Experimental results

[experimental] NbB2 (P6/mmm, AlB2 type): Vickers hardness = 2600 kgf/mm²
[experimental] Pt (film, electroplated from molten cyanide salt, annealed at 800 C): Vickers hardness = 48 kgf/mm²